As measured, Pd4Si (cubic) is found to have a unit cell of a = 4 Å.
Ag0.167TiS2 (P-3m1, powder, stage II, 150 K) was studied experimentally, and its unit cell equals a = 3.41 Å, c = 12.06 Å.
Ti2Cu3 (P4/nmm, Ti2Cu3 type) was studied experimentally, and its unit cell equals a = 3.13 Å.
As measured, CuGa2 (approximately Cu2Sb type, approximate composition) is found to have a unit cell of a = 2.83 Å, c = 5.84 Å.
KAlSi3O8 (microcline, triclinic, C-1 setting) was studied experimentally, and its unit cell equals a = 8.56 Å, b = 12.96 Å, c = 7.21 Å.
As measured, Nb2C (hexagonal) is found to have a unit cell of a = 3.12 Å, c = 4.96 Å.
As measured, Li0.33La0.56TiO3 (P4/mmm, tetragonal perovskite) is found to have a unit cell of a = 3.87 Å, c = 7.75 Å.
As measured, Sm2Pb3Sn3S12 (orthorhombic) is found to have a unit cell of a = 3.92 Å, b = 20.12 Å, c = 11.61 Å.
TiO2 (brookite) was studied experimentally, and its unit cell equals a = 9.17 Å, b = 5.45 Å, c = 5.14 Å.
Cu25Ru75 (film, fcc, metastable, formed by ion irradiation) was studied experimentally, and its unit cell equals a = 3.65 Å.
As measured, Cu3SbS3 (intermediate skinnerite (β)) is found to have a unit cell of a = 7.81 Å, b = 10.2 Å, c = 13.27 Å.
As measured, CeSI (α, orthorhombic) is found to have a unit cell of a = 7.35 Å.
FeS (P4/nmm, mackinawite) was studied experimentally, and its unit cell equals a = 3.68 Å.
As measured, LiMnAlF6 (trigonal) is found to have a unit cell of a = 8.48 Å, c = 4.7 Å.
Cu5FeS4 (metastable bornite (cubic), 298 K) was studied experimentally, and its unit cell equals a = 10.94 Å.
As measured, Ni10P3Sn (Ni10P3Sn type) is found to have a unit cell of c = 9.62 Å.
As measured, Cr7C3 (hexagonal) is found to have a unit cell of a = 14.01 Å, c = 4.53 Å.
As measured, MnO2 (β, pyrolusite) is found to have a unit cell of c = 2.87 Å.
As measured, MoFe2Si2 (T1, orthorhombic) is found to have a unit cell of a = 4.94 Å, b = 12.88 Å, c = 15.41 Å.
FeCl3 (hR8, hexagonal axes) was studied experimentally, and its unit cell equals a = 6.06 Å.
As measured, PrNiGa3 (I4/mmm, BaAl4 type) is found to have a unit cell of a = 4.23 Å, c = 10.18 Å.
Pb4(Co2(B(OH)2P2O8)(PO4)2)Cl (trigonal) was studied experimentally, and its unit cell equals a = 9.75 Å, c = 91.06 Å.
Al2Au (cF12) was studied experimentally, and its unit cell equals a = 6 Å.
TiO2 (P42/mnm, rutile) was studied experimentally, and its unit cell equals a = 4.59 Å.
CrI3 was studied experimentally, and its unit cell equals a = 6.86 Å, c = 19.88 Å.
As measured, Ba2In2Se5 is found to have a unit cell of a = 13.66 Å, b = 13.18 Å, c = 12.22 Å.
As measured, Li2ZrF6 (P-31m, Li2ZrF6 type) is found to have a unit cell of a = 4.98 Å, c = 4.66 Å.
CaNClO3 (rhombohedral) was studied experimentally, and its unit cell equals a = 6.86 Å, c = 12.62 Å.
Mg3Au (P63/mmc, DO18) was studied experimentally, and its unit cell equals a = 4.64 Å, c = 8.46 Å.
As measured, BiSBr (orthorhombic) is found to have a unit cell of a = 8.1 Å, b = 9.7 Å, c = 4 Å.
As measured, Mo0.15Si0.25V0.60 (Pm-3n, A15) is found to have a unit cell of a = 4.76 Å.
As measured, K6C60 (Im-3, bcc) is found to have a unit cell of a = 11.38 Å.